[experimental] Al2O3 (ceramic, sintered): thermal conductivity = 30.3 W/(m K)
[experimental] Pu (α, 298 K): thermal conductivity = 5.2 W/(m K)